Experimental results

Pb(Fe2W)0.33333O3 (ceramic) was studied experimentally, and its ferroelectric Curie temperature equals -90 °C.
Pb3NiNb2O9 (perovskite, relaxor, permittivity maximum) was studied experimentally, and its ferroelectric Curie temperature equals -120 °C.
BaTiO3 (3C perovskite) was studied experimentally, and its ferroelectric Curie temperature equals 120 °C.
Bi4Ti3O12 (ceramic, approximate) was studied experimentally, and its ferroelectric Curie temperature equals 650 °C.
Pr2Bi4Ti3Fe2O18 was studied experimentally, and its ferroelectric Curie temperature equals 740 °C.
Pb0.99Nb0.02(Zr0.68Sn0.25Ti0.07)0.98O3 (ceramic) was studied experimentally, and its ferroelectric Curie temperature equals 148 °C.
As measured, Pb5Ge3O11 (Czochralski-grown) is found to have a ferroelectric Curie temperature of 177 °C.
As measured, K3Li2Nb5O15 (film, single-crystal film, RF sputtered) is found to have a ferroelectric Curie temperature of 460 °C.
K0.5Na0.5NbO3 (ceramic, orthorhombic perovskite, approximate, cubic-tetragonal transition) was studied experimentally, and its ferroelectric Curie temperature equals 410 °C.
K0.5Na0.5NbO3 (0.5 wt% Mn doped) was studied experimentally, and its ferroelectric Curie temperature equals 416 °C.
Pb3Fe2WO9 (ceramic, perovskite, relaxor, diffuse transition) was studied experimentally, and its ferroelectric Curie temperature equals -90 °C.
BaTiO3 (tetragonal) was studied experimentally, and its ferroelectric Curie temperature equals 130 °C.